Values from experiment

Experiments find that CuInSe2 (I-42d, chalcopyrite) has a temperature slope of the gap of -0.12 meV/K.

Experiments find that Ge (300 K) has a temperature slope of the gap of -0.4 meV/K.

Experiments find that GaN has a temperature slope of the gap of -0.39 meV/K.

Experiments find that HgTe (300 K) has a temperature slope of the gap of 0.56 meV/K.

Experiments find that BaTiO3 (cubic, unpolarized light, near the tetragonal-cubic transition, optical absorption edge) has a temperature slope of the gap of -0.7 meV/K.

Experiment gives BiOBr (90 to 600 K) a temperature slope of the gap of -0.74 meV/K.

Experiments find that Se (amorphous, film, from absorption edge shift of 0.27 nm/K, optical absorption edge shift) has a temperature slope of the gap of -0.97 meV/K.

Experiments find that CdS (mean shift of half-maximum transmission point, optical absorption edge, 77 to 297 K) has a temperature slope of the gap of -0.55 meV/K.

Experiment gives KH3(SeO3)2 (below transition at -62 C, optical absorption edge) a temperature slope of the gap of -0.24 meV/K.

Experiments find that Si (approximate, 100 to 400 K) has a temperature slope of the gap of -0.24 meV/K.

Experiments find that Ge (from intrinsic carrier concentration, 200 to 900 K) has a temperature slope of the gap of -0.39 meV/K.

Experiments find that C (Fd-3m, diamond, indirect gap, 600 K) has a temperature slope of the gap of -0.26 meV/K.